[lab-measured] MgO: electron affinity = 1.2 eV